Experiment gives CaWO4 (I41/a, scheelite) a density of 6 g/cm³.
Experiment gives GaTe a density of 5.44 g/cm³.
Experiments find that CaCO3 (Pnma, aragonite, given as specific gravity) has a density of 2.91 g/cm³.
Experiments find that Mg (approximate mean of several sources) has a density of 1.75 g/cm³.